| Crystal | Energy gap (eV) |
|---|---|
| CeCo12B6 | 0 |
| CeNi2 | 0 |
| Ce3Cl(SiS4)2 | 2.77 |
| HfNCl | 3.5 |